{"formula": "Fe (Im-3m, polycrystal, bcc, high-purity vacuum-melted iron, 297 K)", "source": "experimental", "resistivity [μΩ cm]": 10.13}
{"formula": "La (P63/mmc, dhcp)", "source": "experimental", "resistivity [μΩ cm]": 61}
{"formula": "Pa (295 K)", "source": "experimental", "resistivity [μΩ cm]": 19.1}
{"formula": "C (graphite, pyrolytic graphite, along a)", "source": "experimental", "resistivity [μΩ cm]": 500}
{"formula": "Fe0.736Si0.164Al0.100 (Sendust, 9.5 wt% Si, 5.6 wt% Al, typical value)", "source": "experimental", "resistivity [μΩ cm]": 85}
{"formula": "Li (bcc, 273 K)", "source": "experimental", "resistivity [μΩ cm]": 8.55}
{"formula": "V (polycrystal, 273.2 K)", "source": "experimental", "resistivity [μΩ cm]": 18.2}
{"formula": "Li", "source": "experimental", "resistivity [μΩ cm]": 8.5}
{"formula": "Nb (Im-3m, bcc, 873 K)", "source": "experimental", "resistivity [μΩ cm]": 38.96}
{"formula": "Mg (P63/mmc, hcp, in the basal plane, 273 K)", "source": "experimental", "resistivity [μΩ cm]": 4.17}
{"formula": "YBa2Cu3O7 (film, 500 A film on LaAlO3, Tc 90.1 K, in the basal plane, 295 K)", "source": "experimental", "resistivity [μΩ cm]": 270}
{"formula": "Pt0.761Ru0.239 (formula converted from nominal weight percent)", "source": "experimental", "resistivity [μΩ cm]": 46}